composition	density (experimental) [g/cm³]
Li4SnS4 (orthorhombic)	2.552